| composition | activation energy of diffusion [kJ/mol], experimental |
|---|---|
| V0.01Zr0.99 (polycrystal, for Zr, 1166 to 1480 K) | 112 |
| Ni (for Ce, 973 to 1373 K) | 254 |